- RuS2 (Pa-3, laurite): band gap (experimental) 1.3 eV